Values from experiment

[measured] KAlSi3O8 (C2/m, orthoclase, natural Or94 grains, cylindrical diffusion model, for Ar, along ac plane, 773 to 1073 K): activation energy of diffusion = 43.1 kcal/mol
[measured] Fe (α, interdiffusion, 0.6-4.6 at.% As, for As): activation energy of diffusion = 52.5 kcal/mol
[measured] Ni (chemical diffusion, below 1 at.% Mg, for Mg, 1323 to 1573 K): activation energy of diffusion = 56 kcal/mol
[measured] CaAl4Si2O10(OH)2 (margarite, for Ar): activation energy of diffusion = 54 kcal/mol
[measured] Na (Im-3m, bcc, for Na): activation energy of diffusion = 11.5 kcal/mol
[measured] Ni0.82Mo0.18 (polycrystal, for Mo, 1223 to 1623 K): activation energy of diffusion = 52.2 kcal/mol
[measured] Ni0.75Sb0.25 (polycrystal, for Ni, 873 to 1273 K): activation energy of diffusion = 16.5 kcal/mol
[measured] Ti0.9V0.1 (polycrystal, for U, 1173 to 1673 K): activation energy of diffusion = 43.5 kcal/mol